Measured properties

| compound | unit cell, lab-measured |
|---|---|
| ThO2 (Fm-3m, fluorite) | a = 5.6 Å |